Measured properties

| composition | resistivity [μΩ cm], experimental |
|---|---|
| TiC (cubic) | 52 |
| Al0.985Cu0.015 (polycrystal, solid solution, quenched from 500 C solution treatment, 293 K) | 3.7 |
| TiSi2 (bulk) | 15 |
| Cu (polycrystal, soft copper wire) | 1.7 |
| Cu (printed as conductivity) | 1.7 |
| Cu (73 K) | 0.17 |
| NbO (NaCl type, 300 K) | 13 |
| Ga (at normal temperature, along c) | 56 |
| Au0.028Pd0.972 (100 K) | 4.6 |
| Dy (polycrystal, residual resistivity subtracted, 80 K) | 27 |
| Ta (bcc, 1273 K) | 54 |
| Pb (400 K) | 30 |
| Pt (pure, annealed, 273 K) | 9.8 |
| Bi2Sr2CaCu2O8 (normal state, 298 K) | 130 |
| Tm (P63/mmc, hcp, 298 K) | 79 |
| Li (359.75 K) | 12 |
| Al (fcc, 99.996% purity, 293 K) | 2.7 |
| Ag0.899Pd0.101 (polycrystal, annealed) | 5.9 |
| Cu (commercial purity, grade T2) | 1.7 |
| VB2 (P6/mmm, C32, AlB2 type) | 38 |
| Bi (at standard temperature, along c) | 138 |
| Ir (Fm-3m, A1, 273 K) | 4.6 |
| Y5Ge3 (298 K) | 130 |
| Co72B16C12 (amorphous, 298 K) | 157 |
| Rh (293 K) | 4.4 |
| Co2B (290 K) | 65 |
| TaC | 36 |
| Al (fcc, printed as conductivity, 293 K) | 2.6 |